Q: What heat of fusion has been measured for H2SO4(H2O) (monoclinic)?
A: 19.37 kJ/mol.